Values from experiment

## SmFe6Co4SiC0.5 (I41/amd, powder, BaCd11 type, 4.2 K)
Measured results
saturation moment per atom: 0.912 μB

## Mg0.25Mn1.75Sn0.875Ge0.125O4 (spinel, 0 K)
Measured results
saturation moment per atom: 0.11 μB

## BaFe12O19 (P63/mmc, magnetoplumbite)
Measured results
saturation moment per atom: 0.625 μB

## CoS2 (Pa-3, bulk, printed per Co atom)
Measured results
saturation moment per atom: 0.28 μB